Co3B is metallic, so its forbidden gap is 0 eV.

The accepted value for the forbidden gap of B6P is about 3.3 eV.